In the laboratory, Na2PdO3 (hexagonal, α-NaFeO2 type) shows a unit cell of a = 3.15 Å, c = 15.76 Å.
In the laboratory, TaO2 (P42/mnm, δ, rutile) shows a unit cell of a = 4.709 Å, c = 3.065 Å.